Values from experiment

When Tl is measured, the melting point is 302.6 °C.
Researchers measured Ti2O3 (R-3c, corundum) and found that its melting point is 1839 °C.